Measured properties

## Ba5CaLa2Fe4O15 (P63mc, Ba6Nd2Al4O15 type)
Measured results
unit cell: a = 11.77 Å, c = 7.04 Å